By experiment, one obtains for Fe3Al (Fm-3m, DO3) a linear thermal expansion coefficient of 19 10⁻⁶/K.

By experiment, one obtains for Al2O3 (sapphire, in the basal plane, 298 K) a linear thermal expansion coefficient of 4.5 10⁻⁶/K.

Measurements on SiC (ceramic, direct-sintered, density 3.15 g/cm3, 298 K) yield a linear thermal expansion coefficient of 2.1 10⁻⁶/K.

By experiment, one obtains for As2Se5 (amorphous, glass) a linear thermal expansion coefficient of 30 10⁻⁶/K.

By experiment, one obtains for SrB2O4 (along c) a linear thermal expansion coefficient of 33 10⁻⁶/K.

Measurements on Mg1.5Fe0.5Si2O6 (orthopyroxene, mean from room temperature, along b) yield a linear thermal expansion coefficient of 13.4 10⁻⁶/K.

By experiment, one obtains for SnO2 (ceramic, 298 to 773 K) a linear thermal expansion coefficient of 4.2 10⁻⁶/K.

By experiment, one obtains for Si3N4 (ceramic, commercial substrate, likely contains sintering aids, 298 to 673 K) a linear thermal expansion coefficient of 3 10⁻⁶/K.

By experiment, one obtains for NaCl (rock salt, 298 K) a linear thermal expansion coefficient of 40.5 10⁻⁶/K.

Measurements on NaCl yield a linear thermal expansion coefficient of 39.8 10⁻⁶/K.

By experiment, one obtains for Pt0.9Ir0.1 (273.15 to 373.15 K) a linear thermal expansion coefficient of 9 10⁻⁶/K.

Measurements on Al2O3 (α, 293 to 1273 K) yield a linear thermal expansion coefficient of 8.4 10⁻⁶/K.

Measurements on TaC (Fm-3m, B1) yield a linear thermal expansion coefficient of 6.04 10⁻⁶/K.

By experiment, one obtains for Si (cubic, 293 to 1073 K) a linear thermal expansion coefficient of 3.8 10⁻⁶/K.

Measurements on Mn0.110Ag0.890 (293 K) yield a linear thermal expansion coefficient of 18.03 10⁻⁶/K.

Measurements on Ti yield a linear thermal expansion coefficient of 8.64 10⁻⁶/K.

By experiment, one obtains for C (graphite, along c, 298 to 1273 K) a linear thermal expansion coefficient of 28.6 10⁻⁶/K.

Measurements on NaI (Fm-3m, rock-salt, 10.749 K) yield a linear thermal expansion coefficient of 0.901 10⁻⁶/K.

Measurements on KMg3(Si3Al)O10F2 (fluor-phlogopite, mean above 400 °C, along c) yield a linear thermal expansion coefficient of 17 10⁻⁶/K.

Measurements on NaClO3 (499.1 K) yield a linear thermal expansion coefficient of 59.69 10⁻⁶/K.

Measurements on UO2 (1200 K) yield a linear thermal expansion coefficient of 10.76 10⁻⁶/K.

By experiment, one obtains for RbBr (Fm-3m, NaCl type) a linear thermal expansion coefficient of 38 10⁻⁶/K.

By experiment, one obtains for FeF2 (tetragonal, along a, 298 K) a linear thermal expansion coefficient of 16.6 10⁻⁶/K.

By experiment, one obtains for SrTi0.05Fe0.95O3 (oxygen-deficient (3-delta), approximate temperature range, 773 to 1073 K) a linear thermal expansion coefficient of 22 10⁻⁶/K.

Measurements on TaC0.99 (298 to 1273 K) yield a linear thermal expansion coefficient of 7.09 10⁻⁶/K.

By experiment, one obtains for Mg2SiO4 (300 to 1000 K) a linear thermal expansion coefficient of 10.9 10⁻⁶/K.

By experiment, one obtains for Y2O3 a linear thermal expansion coefficient of 8.1 10⁻⁶/K.

By experiment, one obtains for Sn (polycrystal, β, random orientation, 273 to 373 K) a linear thermal expansion coefficient of 23 10⁻⁶/K.

Measurements on ScPO4 (I41/amd, zircon, average over axes, 293 to 1473 K) yield a linear thermal expansion coefficient of 5.5 10⁻⁶/K.

Measurements on SiC (ceramic, hot pressed) yield a linear thermal expansion coefficient of 4.5 10⁻⁶/K.

By experiment, one obtains for Zr0.91Y0.18O2.09 (yttria-stabilised zirconia, 293 K) a linear thermal expansion coefficient of 7.8 10⁻⁶/K.

Measurements on InSb (70 K) yield a linear thermal expansion coefficient of 0.89 10⁻⁶/K.